Reported measurements

- (NH4)2SbCl5 (shortest bond at Sb site, for Sb-Cl): bond length (experimental) 2.4 Å
- Lu2Cl2C (R-3m, 3R, for Lu-C): bond length (experimental) 2.4 Å
- Gd3Al5O12 (Ia-3d, garnet, tetrahedral site, for Al-O): bond length (experimental) 1.8 Å
- Co2SiO4 (Pnma, α (olivine), average metal-oxygen distance, for Co-O): bond length (experimental) 2.1 Å
- Gd2IC (P63/mmc, for Gd-I): bond length (experimental) 3.3 Å
- YBa2Cu3O7 (orthorhombic, shortest Y-O, average of several refinements, for Y-O): bond length (experimental) 2.4 Å
- La0.75Al0.25FeO3 (orthorhombic perovskite, Fe-O1 bond, for Fe-O): bond length (experimental) 2 Å
- CoAsS (Pca21, cobaltite, for As-S): bond length (experimental) 2.3 Å
- K3Hg(NO2)4(NO3) (first nitrite ligand, shorter bond, for N-O): bond length (experimental) 1.2 Å
- MgF2 (P42/mnm, rutile, mean over the coordination polyhedron, for Mg-F): bond length (experimental) 2 Å
- MgF2 (P42/mnm, rutile, two axial bonds of octahedron, for Mg-F): bond length (experimental) 2 Å
- Co(NH3)5Cl3 (Pnma, one bond of five, for Co-N): bond length (experimental) 2 Å
- CsBr (Fm-3m, film, rock-salt, deposited from vapor on cleavage surfaces, for Cs-Br): bond length (experimental) 3.6 Å
- P (beta-P4 (white), for P-P): bond length (experimental) 2.2 Å
- MnCl2(H2O)2 (shorter of two Mn-Cl bonds, for Mn-Cl): bond length (experimental) 2.5 Å
- YBa2Cu3O6 (P4/mmm, tetragonal, Cu(1)-O(1), for Cu-O, along c): bond length (experimental) 1.8 Å
- CsCl (Pm-3m, for Cs-Cl): bond length (experimental) 3.6 Å
- InMo3Se3 (shortest intracluster distance, for Mo-Mo): bond length (experimental) 2.7 Å
- La2O2S2 (Cmce, for S-S): bond length (experimental) 2.1 Å
- Eu1.91Ce0.09CuO4 (I4/mmm, ceramic, T' structure, for Cu-O): bond length (experimental) 2 Å
- As (rhombohedral, arsenic type, for As-As): bond length (experimental) 2.5 Å
- EuErCuTe3 (Cmcm, KZrCuS3 type, average over coordination polyhedron, for Er-Te): bond length (experimental) 3 Å
- CsCl (8-coordinated, for Cs-Cl): bond length (experimental) 3.6 Å
- TiO2 (Pbcn, TiO2-II (high-pressure form, α-PbO2 type), four shorter of six Ti-O distances, for Ti-O): bond length (experimental) 1.9 Å
- Sr2MgH6 (for Mg-H): bond length (experimental) 2 Å
- (S5N5)(AlCl4) (orthorhombic, mean, first AlCl4 unit, for Al-Cl): bond length (experimental) 2.1 Å
- NiTe (P63/mmc, NiAs type, for Ni-Ni): bond length (experimental) 2.7 Å
- Ta6Cl14(H2O)7 (short distance in distorted Ta6 octahedron, for Ta-Ta): bond length (experimental) 2.8 Å
- K (Im-3m, bcc, for K-K, 298 K): bond length (experimental) 4.6 Å
- KNCSe (for C-N): bond length (experimental) 1.2 Å
- CaHI (for Ca-H): bond length (experimental) 2.5 Å
- Fe4Al18Si8O46(OH)2 (C2/m, staurolite, mean of 4 bonds, for Si-O): bond length (experimental) 1.6 Å